Values from experiment

Experiment gives CaSiO3 (wollastonite, 298.15 K) a standard entropy of 81.7 J/(mol K).